Experimental results

## S (orthorhombic sulfur)
Lab-measured results
density: 2.1 g/cm³

## Cu (film, electroless deposit)
Lab-measured results
density: 8.9 g/cm³

## Ti4P3
Lab-measured results
density: 4.6 g/cm³

## WS2 (β (hexagonal))
Lab-measured results
density: 7.7 g/cm³

## HfC (cubic, theoretical (fully dense))
Lab-measured results
density: 13 g/cm³

## Al2(PO4)(SO4)(OH)(H2O)9 (sanjuanite)
Lab-measured results
density: 1.9 g/cm³

## MgO (77.4 K)
Lab-measured results
density: 3.6 g/cm³

## KCl (sylvite)
Lab-measured results
density: 2 g/cm³

## Al6Si2O13 (mullite, discontinuous crystalline fibre, 3 um diameter)
Lab-measured results
density: 3.2 g/cm³

## Na4Ca2Al8Si12O40(H2O)14 (gonnardite)
Lab-measured results
density: 2.2 g/cm³

## Ag8SiSe6 (theoretical density from lattice parameters)
Lab-measured results
density: 7.1 g/cm³

## CdDy2S4 (Fd-3m, spinel, experimental)
Lab-measured results
density: 5.2 g/cm³

## NbO (Pm-3m)
Lab-measured results
density: 7.3 g/cm³

## Cd
Lab-measured results
density: 8.8 g/cm³

## CuFe2(SO4)4(H2O)6 (P21/c, ransomite)
Lab-measured results
density: 2.6 g/cm³

## Mg1.82Fe0.18SiO4 (Pnma, olivine, 298 K)
Lab-measured results
density: 3.3 g/cm³

## BaNd2Al2B12O25 (P-62m, hexagonal, calculated from X-ray cell)
Lab-measured results
density: 3.7 g/cm³

## NiAs2 (rammelsbergite, specific gravity of mineral)
Lab-measured results
density: 7 g/cm³

## LiNdP4O12 (C2/c, monoclinic)
Lab-measured results
density: 3.4 g/cm³

## Tl2TeO4 (291 K)
Lab-measured results
density: 6.8 g/cm³

## SrB8O11(OH)4 (P21, strontioborite, calculated from X-ray cell)
Lab-measured results
density: 2.4 g/cm³

## V3Si (Pm-3n, A15)
Lab-measured results
density: 5.7 g/cm³

## ScB2 (AlB2 type, calculated from lattice constants)
Lab-measured results
density: 3.7 g/cm³

## C (diamond, specific gravity)
Lab-measured results
density: 3.5 g/cm³